formula & method & transverse speed of sound [km/s] \\
\hline
KCl (Fm-3m, polycrystal, NaCl structure, derived from elastic constants and density, VRH average) & experiment & 2.178 \\
Na2Al2Si3O10(H2O)2 (natrolite, displacement along [001], along [100]) & experiment & 3.26 \\
Ba8Al15Si31 (sample B, density 3.296 g/cm3, 298 K) & experiment & 3.58 \\
Sm3Ga5O12 (Ia-3d, garnet, cubic, Hill average of single-crystal constants, 293 K) & experiment & 3.522 \\
BaO (polarized along [1-10], along [110], 293 K) & experiment & 2.6 \\
Al2O3 (R-3c, corundum) & experiment & 6.4 \\
(Fe0.63Mg0.29Ca0.08)3Al2Si3O12 (Ia-3d, garnet, displacement along [1-10], along [110]) & experiment & 4.82 \\
ZnO (293 K) & experiment & 2.84 \\
CoO (Fm-3m, rock salt, Hill average from single-crystal constants, 300 K) & experiment & 3.343 \\
Mg2SiO4 (wadsleyite) & experiment & 5.73 \\
Mg1.8Fe0.2SiO4 (olivine, isotropic average, from elastic constants, 300 K) & experiment & 4.83 \\
H2O (P63/mmc, ice Ih, 253.15 K) & experiment & 2.05 \\
CaCO3 (R-3c, calcite, displacement in (0001) plane, along c) & experiment & 3.47 \\
Se (amorphous) & experiment & 0.905 \\
SiO2 (α-quartz, isotropic average from single-crystal data, 298 K) & experiment & 4.092 \\
KAl3Si3O10(OH)2 (muscovite, average for zero-porosity isotropic aggregate) & experiment & 3.33 \\
GaAs (F-43m, zincblende, perpendicular-polarised mode, along [110]) & experiment & 2.48 \\
Tl3VS4 (cubic, along [100], 298 K) & experiment & 0.873 \\
CdGeO3 (polycrystal, complex structure, not garnet, bulk density 5.71 g/cm3) & experiment & 2.44 \\
CaWO4 (tetragonal, Hill average of single-crystal elastic constants, 293 K) & experiment & 2.472 \\
Eu (293 K) & experiment & 1.237 \\
CaF2 (fluorite, along [111], 293 K) & experiment & 3.95 \\
W (quasi-isotropic, 298 K) & experiment & 2.883 \\
Mo (polarised along [1-10], along [110], 293 K) & experiment & 3.73 \\